Values from experiment

Q: What Young's modulus has been measured for Nd (hexagonal)?
A: 41.4 GPa.

Q: What Young's modulus has been measured for Fe3O4 (polycrystal, cubic, 293 K)?
A: 230 GPa.

Task: give the experimental result for Ti0.68Zr0.32 (P63/mmc, hcp, 77 K).
Answer: Young's modulus 102 GPa

Task: give the experimental result for SiC (ceramic, α, sintered, secant modulus, not corrected for porosity, 1773 K).
Answer: Young's modulus 310 GPa

Task: give the experimental result for ZrO2.
Answer: Young's modulus 245.17 GPa

Q: What Young's modulus has been measured for Au19Fe2?
A: 88.5 GPa.

Task: give the experimental result for Fe (bcc, along [100]).
Answer: Young's modulus 129 GPa

Q: What Young's modulus has been measured for MgAl2O4 (ceramic, spinel)?
A: 268 GPa.